Values from experiment

Experiment gives Zn4(PO4)2(OH)2(H2O)3 (P21/c, spencerite, measured specific gravity) a density of 3.14 g/cm³. Experiment gives GaAs (approximate value, 298 K) a density of 5.3 g/cm³. Experiment gives Mg2(UO2)(CO3)3(H2O)18 (bayleyite) a density of 2.06 g/cm³. Experiment gives UO3 (orthorhombic, theoretical (fully dense)) a density of 8.34 g/cm³.